{"formula": "SnF2 (monoclinic, for Sn, 80 K)", "source": "lab-measured", "quadrupole splitting [mm/s]": 1.8}
{"formula": "Te81.7Ga13.3Sn5.0 (amorphous, mean of fitted distribution, second (distorted tetrahedral) Sn site, rapidly quenched, for Sn, 77 K)", "source": "lab-measured", "quadrupole splitting [mm/s]": 0.55}
{"formula": "MgF2 (dilute 57Fe impurity in host, for Fe, 4.2 K)", "source": "lab-measured", "quadrupole splitting [mm/s]": 3.11}
{"formula": "Al65Cu20Fe15 (film, icosahedral quasicrystal, effective value, sputtered and annealed at 600 C, for Fe, 298 K)", "source": "lab-measured", "quadrupole splitting [mm/s]": 0.38}
{"formula": "TeBr4 (for Te)", "source": "lab-measured", "quadrupole splitting [mm/s]": 4.4}
{"formula": "Fe6O4(OH)8CO3(H2O)3 (mössbauerite, Fe3+ doublet, for Fe, 298 K)", "source": "lab-measured", "quadrupole splitting [mm/s]": 0.97}
{"formula": "Sm3Fe24.0Cr5.0 (Fe site group 5 of 5, for Fe, 4.2 K)", "source": "lab-measured", "quadrupole splitting [mm/s]": 0.24}
{"formula": "SrFe6Cr6O19 (4f2 site, paramagnetic, for Fe, 489 K)", "source": "lab-measured", "quadrupole splitting [mm/s]": 0.39}